Experiment gives (CeO2)0.89(La2O3)0.11 (for O) an activation energy of ionic conduction of 0.91 eV.